composition, source, refractive index
BaF2 (at 270 nm), lab-measured, 1.51
"NaCl (Fm-3m, at 8950 nm, rock salt)", lab-measured, 1.503
"K2S3O6 (at 589 nm, middle principal value)", lab-measured, 1.5641
"AlBeSiO4(OH) (P21/c, at 589 nm, euclase, middle principal value)", lab-measured, 1.656
"Na5.7(AlO2)5.7(SiO2)10.3(H2O)12 (at 589 nm, zeolite P, tetragonal (gismondine type))", lab-measured, 1.482
NaF (at 5000 nm), lab-measured, 1.3
"Mn5(OH)4(AsO4)2 (at 589 nm, arsenoclasite, least principal value)", lab-measured, 1.787
"GaSe (THz range, along c)", lab-measured, 2.47